Pu2S3 (α, orthorhombic) | experimental | unit cell a = 7.69 Å, b = 8.41 Å, c = 15.15 Å
PdF4 (powder, orthorhombic) | experimental | unit cell a = 9.37 Å, b = 9.24 Å, c = 5.84 Å
Nd2Ni5B4 (cell setting with beta 136.73 deg, 298 K) | experimental | unit cell c = 8.016 Å
Na2H2Co5Si8O22(OH)2 (amphibole) | experimental | unit cell a = 9.832 Å, b = 18.088 Å, c = 5.299 Å
Mn (Im-3m, δ, bcc) | experimental | unit cell a = 3.08 Å
Nb0.84Sn0.16 (Pm-3n, A15) | experimental | unit cell a = 5.282 Å
Nd2Co3Ga9 (Y2Co3Ga9 type) | experimental | unit cell a = 12.896 Å, b = 7.444 Å, c = 9.543 Å
WSi2 (I4/mmm, MoSi2 type) | experimental | unit cell a = 3.218 Å, c = 7.896 Å
YBa2Cu3O6.537 (ceramic) | experimental | unit cell a = 3.83 Å, b = 3.88 Å, c = 11.73 Å
LaNi5 (P6/mmm, CaCu5 type, 298 K) | experimental | unit cell a = 5.013 Å, c = 3.986 Å
Rb3W2Cl9 | experimental | unit cell a = 7.24 Å, c = 16.95 Å
KAlSiO4(H2O)2 (zeolite H (Linde H), hexagonal) | experimental | unit cell a = 13.4 Å, c = 13.2 Å
ZrSiO4 (I41/amd, powder, zircon, natural, slightly radiation-damaged, R200 size fraction) | experimental | unit cell a = 6.607 Å, c = 6.009 Å
Mg1.8Fe0.4V0.8O4 (Fd-3m, spinel, slowly cooled) | experimental | unit cell a = 8.386 Å
KPrSiSe4 (monoclinic) | experimental | unit cell a = 6.736 Å, b = 6.943 Å, c = 8.99 Å
SiO2 (keatite (tetragonal), 298 K) | experimental | unit cell a = 7.46 Å, c = 8.59 Å
GdFeB4 (YCrB4 type, 298 K) | experimental | unit cell a = 5.911 Å
Na2Ce2Sr6(PO4)6(OH)2 (P-3, apatite) | experimental | unit cell a = 9.664 Å
CuI (F-43m, zincblende) | experimental | unit cell a = 6.1 Å
(NH4)2PoBr6 (face-centered cubic) | experimental | unit cell a = 10.82 Å
Fe3(AsO4)2(H2O)8 (symplesite) | experimental | unit cell a = 7.87 Å, b = 9.41 Å, c = 4.72 Å
Fe4SiO5(OH)4 (cronstedtite) | experimental | unit cell a = 5.486 Å, c = 7.095 Å
Zr3Y4O12 (R-3, powder, δ-phase, rhombohedral) | experimental | unit cell a = 9.735 Å, c = 9.109 Å
Ni2MgIn (Fm-3m, Cu2MnAl type) | experimental | unit cell a = 6.167 Å
SnS2 (P63mc, 4H) | experimental | unit cell a = 3.645 Å
Ca3PI3 (I4132) | experimental | unit cell a = 12.315 Å
Ag2O (cubic, 298 K) | experimental | unit cell a = 4.72 Å
Y(OH)2Cl (2s orthorhombic Ln(OH)2Cl type) | experimental | unit cell b = 3.605 Å
La2CuO4 (orthorhombic Cmca, 5 K) | experimental | unit cell a = 5.339 Å, b = 13.1 Å, c = 5.422 Å
TiCr1.1V0.45Nb0.45 (Im-3m, powder, bcc, nominal composition, 0.5% C14 Laves phase present) | experimental | unit cell a = 3.1 Å
Cr7C3 (hexagonal) | experimental | unit cell a = 13.98 Å, c = 4.532 Å
Mn6Si (R-3, R) | experimental | unit cell a = 10.874 Å, c = 19.177 Å